Laboratory data

composition	formation enthalpy (experimental) [kJ/mol]
HfN (cubic, 298 K)	-369
MgO (Fm-3m, periclase, assessed for consistency with phase equilibria, 298 K)	-601.5
Na3VO4 (298 K)	-1768
HgI2 (red, tetragonal, 298 K)	-105.4
P2O5	-1507.2
LiI (Fm-3m, NaCl type, 298 K)	-271.1
LiBF4 (orthorhombic, 298.15 K)	-1876
FeSiO3 (clinoferrosilite, 298.15 K)	-1195.1